Laboratory data

## Mg0.93Fe0.07CaSiO4 (Pnma, olivine, mean Si-O distance, for Si-O, 297 K)
Experimental results
bond length: 1.637 Å

## Sr2NiTeO6 (distorted perovskite, for Te-O)
Experimental results
bond length: 1.905 Å

## Cd (for Cd-Cd)
Experimental results
bond length: 2.98 Å

## FeAs2 (loellingite, for As-As)
Experimental results
bond length: 2.488 Å

## BaS5O6(H2O)2 (orthorhombic, central S-S bonds, for S-S)
Experimental results
bond length: 2.04 Å

## K2MnCl4(H2O)2 (I4/mmm, tetragonal, corrected for thermal motion, for Mn-O)
Experimental results
bond length: 2.184 Å

## CuSO4(H2O)5 (water-sulfate bond with O...O 2.72 A, for O-H)
Experimental results
bond length: 0.94 Å

## WO3 (Pnma, orthorhombic, shortest of six in distorted octahedron, high-temperature phase, for W-O)
Experimental results
bond length: 1.81 Å

## Ta2S (shortest, between antiprism centres, for Ta-Ta)
Experimental results
bond length: 2.8 Å

## Cu12Sb4S13 (I-43m, tetrahedrite, for Sb-S)
Experimental results
bond length: 2.45 Å

## Ce0.5Nd0.5C2 (powder, body-centred tetragonal, for C-C, 298 K)
Experimental results
bond length: 1.275 Å

## La0.7Ba0.291Ca0.009MnO3 (R-3c, polycrystal, rhombohedral perovskite, mean Mn-O distance, for Mn-O)
Experimental results
bond length: 1.9634 Å